Measured properties

## Mg (100 K)
Lab-measured results
linear thermal expansion coefficient: 14.6 10⁻⁶/K

## ZnS (P63mc, wurtzite, in the basal plane, 298 K)
Lab-measured results
linear thermal expansion coefficient: 5.7 10⁻⁶/K

## TiO1.97 (tetragonal, oxygen-deficient, along a)
Lab-measured results
linear thermal expansion coefficient: 6.8 10⁻⁶/K

## SiO2 (amorphous, 99.5% silica glass, nominal)
Lab-measured results
linear thermal expansion coefficient: 0.4 10⁻⁶/K

## Mn3Zn0.5Sn0.5N (ceramic, antiperovskite, within 60 K wide negative expansion range)
Lab-measured results
linear thermal expansion coefficient: -19.05 10⁻⁶/K

## Mg2Al4Si5O18 (ceramic, cordierite, porous, some glassy phase suspected, fired 1350 C 15 h and 1200 C 280 h, 293 to 873 K)
Lab-measured results
linear thermal expansion coefficient: 1.38 10⁻⁶/K

## Pt (273 to 1073 K)
Lab-measured results
linear thermal expansion coefficient: 11 10⁻⁶/K

## AgCl0.5Br0.5
Lab-measured results
linear thermal expansion coefficient: 33 10⁻⁶/K